As measured, Fe65Si35 (powder, bcc, mechanically alloyed 100 h, nanocrystalline, 298 K) is found to have a unit cell of a = 2.826 Å. As measured, SmRu3B2 (P6/mmm, hexagonal CeCo3B2 type) is found to have a unit cell of a = 5.536 Å. As measured, RhPdO2 (powder, delafossite) is found to have a unit cell of a = 3.021 Å, c = 18.083 Å. As measured, Hf (P63/mmc, alpha, hcp (A3), contains 4.0 at.% Zr, 298 K) is found to have a unit cell of a = 3.196 Å, c = 5.057 Å. As measured, IrPSe (pyrite type, ordered, 298 K) is found to have a unit cell of a = 5.798 Å. As measured, Mn2P2O7 is found to have a unit cell of a = 6.633 Å, b = 8.584 Å, c = 4.546 Å. Zr (β, bcc, 1135 K) was studied experimentally, and its unit cell equals a = 3.609 Å. As measured, Hg3O2SO4 (trigonal) is found to have a unit cell of a = 7.03 Å. As measured, Pb9Sb8S21 (semseyite, monoclinic) is found to have a unit cell of b = 11.974 Å. Mn0.5Zn0.5Al2O4 (Fd-3m, spinel) was studied experimentally, and its unit cell equals a = 8.14 Å. As measured, Ce0.6Tb0.4O2 (oxygen-deficient) is found to have a unit cell of a = 5.394 Å. Nb3Se5Cl7 (monoclinic) was studied experimentally, and its unit cell equals a = 7.599 Å, b = 12.675 Å, c = 8.051 Å. NI5(NH3) (P63mc) was studied experimentally, and its unit cell equals a = 8.425 Å, c = 8.765 Å. As measured, Ca8Mn10(SiO4)3(Si3O10)3(OH)10(H2O)4 (orientite) is found to have a unit cell of a = 9.044 Å, b = 6.091 Å, c = 19.031 Å. Cs3VF6 (high-temperature form) was studied experimentally, and its unit cell equals a = 9.47 Å. As measured, KOH (monoclinic) is found to have a unit cell of a = 3.93 Å, b = 3.99 Å, c = 5.72 Å. As measured, Sn4Sb2Te7 (cubic, quenched metastable high-temperature phase) is found to have a unit cell of a = 6.222 Å. As measured, Ba5IrCo4O14.5 (P-3m1, 5H) is found to have a unit cell of a = 5.718 Å, c = 11.986 Å. As measured, NdFeO3 (orthorhombic perovskite) is found to have a unit cell of a = 5.441 Å, b = 5.573 Å, c = 7.753 Å. LaScO3 (film, orthorhombic, twinned epitaxial film on SrTiO3(100)) was studied experimentally, and its unit cell equals c = 8.06 Å. As measured, CaTiO3 (perovskite) is found to have a unit cell of a = 3.84 Å. Li3NbO4 (body-centred cubic) was studied experimentally, and its unit cell equals a = 8.43 Å. Cr0.89Ni0.11 (Im-3m, bcc A2) was studied experimentally, and its unit cell equals a = 2.879 Å. Tb2Co7B3 (P6/mmm, 298 K) was studied experimentally, and its unit cell equals a = 5.061 Å. KH2PO4 (tetragonal, 273 K) was studied experimentally, and its unit cell equals a = 7.453 Å, c = 6.959 Å. CaAl2Si2O8 (anorthite) was studied experimentally, and its unit cell equals a = 8.17 Å, b = 12.88 Å, c = 14.16 Å. As measured, (NH4)3HP2O7 is found to have a unit cell of a = 6.63 Å, b = 19.74 Å, c = 7.09 Å. TlIO3 (perovskite, cubic or pseudocubic perovskite cell) was studied experimentally, and its unit cell equals a = 4.51 Å. As measured, KFeF4 (orthorhombic, 298 K) is found to have a unit cell of c = 12.3 Å. As measured, FeAl6 (MnAl6 type) is found to have a unit cell of a = 6.464 Å, b = 7.44 Å, c = 8.779 Å. Cu2SnTe3 (F-43m, sphalerite) was studied experimentally, and its unit cell equals a = 6.04 Å. As measured, Ta5Si3 (tetragonal, high-temperature) is found to have a unit cell of a = 9.88 Å, c = 5.06 Å.